## Ti2AlC (MAX phase)
Lab-measured results
unit cell: a = 3.04 Å, c = 13.6 Å

## GdH3 (hexagonal)
Lab-measured results
unit cell: a = 3.73 Å, c = 6.71 Å

## Na4SnBe2(Si3O9)2(H2O)2 (sorensenite)
Lab-measured results
unit cell: a = 20.698 Å, b = 7.442 Å, c = 12.037 Å

## (NH4)2Ni2(SO4)3 (P213, langbeinite)
Lab-measured results
unit cell: a = 9.904 Å

## NbO2 (P42/mnm, C4 (rutile type))
Lab-measured results
unit cell: a = 4.82 Å, c = 2.98 Å

## GaSe (R3m, γ (3R))
Lab-measured results
unit cell: a = 3.755 Å, c = 23.91 Å

## CsV2F6 (Fd-3m, RbNiCrF6 type)
Lab-measured results
unit cell: a = 10.481 Å

## NH4Br (Pm-3m, CsCl type)
Lab-measured results
unit cell: a = 4.047 Å